Reported measurements

compound & method & electron mobility [cm²/(V s)] \\
\hline
CuInSe2 (I-42d, chalcopyrite, n-type, highest value reported) & experiment & 900 \\
ZnS (high-purity, 300 K) & experiment & 180 \\
Ga0.27In0.73P0.40As0.60 (F-43m, zincblende, n-type, donor density 1e16 cm-3, 300 K) & experiment & 6300 \\
GaAs (film, 1.1e+14 carriers per cm³, n-type vapour phase epitaxial, carriers given as N_D-N_A, Hall, 78 K) & experiment & 63000 \\
AgI (F-43m, sphalerite, 298 K) & experiment & 30 \\
In0.95Eu0.05Sb (film, 5e+16 carriers per cm³, n-type, MBE grown at 280 C, unannealed, Hall, 300 K) & experiment & 220 \\
GaAs (F-43m, zincblende, Si-doped, 1e18 cm-3, 298 K) & experiment & 1500 \\
Ge (pure material, 300 K) & experiment & 3900 \\
InAs (F-43m, 1e+19 carriers per cm³, zincblende, approximate, doping about 1e19 cm-3, 300 K) & experiment & 13000 \\
In2Se3 (α) & experiment & 125 \\
In2O3 (film, 5e+20 carriers per cm³, undoped, pulsed laser deposited at room temperature, Hall) & experiment & 35 \\
Ge (Fd-3m, diamond, undoped, low field, 298 K) & experiment & 3900 \\
Ga0.458In0.542As (film, 4.7e+15 carriers per cm³, nominally undoped, n-type, epitaxial on InP, Hall, 300 K) & experiment & 9700 \\
Bi2Se3 (R-3m, tetradymite type, maximum reported value) & experiment & 600 \\
GaAs (V-doped, semi-insulating, n-type, approximate, 300 K) & experiment & 3000 \\
InAs (F-43m, film, 1e+16 carriers per cm³, zincblende, n-type, epitaxial film 24 um thick, 300 K) & experiment & 20000 \\
InP (film, 5.7e+15 carriers per cm³, undoped epitaxial layer, 4000 G, Hall, 77 K) & experiment & 53320 \\
PbSe (300 K) & experiment & 1200 \\
GaP (F-43m, zincblende, approximate, doping below 1e15 cm-3, 77 K) & experiment & 2800 \\
GaN (hexagonal, 300 K) & experiment & 1000 \\
HgS (natural crystal, maximum value, in the basal plane, 300 K) & experiment & 10 \\
InSb (intrinsic, 77 K) & experiment & 700000 \\
HgSe & experiment & 18500 \\
InP (6e+13 carriers per cm³, 77 K) & experiment & 130000 \\
GaAs (majority carrier, lightly doped, 300 K) & experiment & 7200 \\
Pb0.844Ag0.006Sn0.15Se (Fm-3m, 1.6e+19 carriers per cm³, rock-salt, n-type, Sb-doped, Ag counter-doped, Hall, 298 K) & experiment & 474 \\
GaN (film, homoepitaxial MBE layer, Ga-rich growth, 298 K) & experiment & 1191 \\
Pb0.88Sn0.12Te (2.7e+17 carriers per cm³, n-type, Hall, 4.2 K) & experiment & 520000 \\
GaAs (approximate, 298 K) & experiment & 8000 \\
GaAs (film, 6e+18 carriers per cm³, n-type, Si-doped) & experiment & 1400 \\
SrSnO3 (film, Nd-doped, pulsed laser deposited) & experiment & 0.104 \\
Cd2SnO4 (film, 8.9e+20 carriers per cm³, n-type, sputtered and annealed) & experiment & 54.5 \\